## VC0.44 (hexagonal, load 50 g)
Experimental results
microindentation hardness: 1850 kgf/mm²

## TaB2 (30 g load)
Experimental results
microindentation hardness: 2500 kgf/mm²

## Cu2Mg
Experimental results
microindentation hardness: 435 kgf/mm²

## ThN (Fm-3m, NaCl type)
Experimental results
microindentation hardness: 600 kgf/mm²

## TiC (ceramic, hot-pressed)
Experimental results
microindentation hardness: 3200 kgf/mm²

## Ni
Experimental results
microindentation hardness: 180 kgf/mm²

## CuGaTe2
Experimental results
microindentation hardness: 360 kgf/mm²

## Se (amorphous, 298 K)
Experimental results
microindentation hardness: 29 kgf/mm²

## FeO(OH) (lepidocrocite, natural mineral, mean value)
Experimental results
microindentation hardness: 724 kgf/mm²

## CuBr (zinc blende, 20 g load)
Experimental results
microindentation hardness: 21 kgf/mm²

## TiN0.97 (Fm-3m, B1, 50 g load)
Experimental results
microindentation hardness: 1900 kgf/mm²

## Na(Li1.5Al1.5)Al6(Si6O18)(BO3)3(OH)4 (elbaite, pink natural crystal, 0.64 wt% iron oxides)
Experimental results
microindentation hardness: 1290 kgf/mm²

## Nb0.6Ir0.4
Experimental results
microindentation hardness: 975 kgf/mm²

## Mg2Si (573 K)
Experimental results
microindentation hardness: 320 kgf/mm²

## YB6 (Pm-3m, CaB6 type)
Experimental results
microindentation hardness: 3260 kgf/mm²

## Cr3C2 (orthorhombic, load 50 g)
Experimental results
microindentation hardness: 2700 kgf/mm²

## Ti
Experimental results
microindentation hardness: 160 kgf/mm²

## MnB2
Experimental results
microindentation hardness: 1700 kgf/mm²

## ThC (0.25% free C, load 200 g)
Experimental results
microindentation hardness: 850 kgf/mm²

## Ta3B4 (rhombic)
Experimental results
microindentation hardness: 3350 kgf/mm²

## CuGaSe2 (I-42d, polycrystal, chalcopyrite)
Experimental results
microindentation hardness: 430 kgf/mm²

## MnS (inclusion in steel, 298 K)
Experimental results
microindentation hardness: 170 kgf/mm²

## Zr0.92Gd0.16O2.08 (tetragonal, load 200 g, along [110])
Experimental results
microindentation hardness: 1470 kgf/mm²

## Cr3C2 (50-100 g load)
Experimental results
microindentation hardness: 1300 kgf/mm²

## Cu9Al4
Experimental results
microindentation hardness: 480 kgf/mm²

## GaSe (P-6m2, ε, approximate value)
Experimental results
microindentation hardness: 8 kgf/mm²

## NbSi2 (100 g load, 293 K)
Experimental results
microindentation hardness: 700 kgf/mm²

## LaSi
Experimental results
microindentation hardness: 632 kgf/mm²

## Ga2S3 (P63mc, β, wurtzite, high-temperature, 20 g load)
Experimental results
microindentation hardness: 500 kgf/mm²

## CrB (Cmcm, Bf, orthorhombic, 50 g load)
Experimental results
microindentation hardness: 2140 kgf/mm²

## NbGe2 (hexagonal)
Experimental results
microindentation hardness: 745 kgf/mm²

## CrN (Fm-3m, NaCl type)
Experimental results
microindentation hardness: 1090 kgf/mm²